Ca0.2Fe1.4Mg1.2Si3.5Al0.3O10(OH)2 (smectite, against Fe metal; octahedral Fe3+, 30% of area, for Fe, 298 K) | lab-measured | isomer shift 0.37 mm/s
LiFeNi3TeO8 (spinel, relative to 125Sb in Cu, for Te, 77 K) | lab-measured | isomer shift -1.04 mm/s